formula & method & refractive index \\
\hline
SiO (amorphous, film, at 10000 nm) & experiment & 2 \\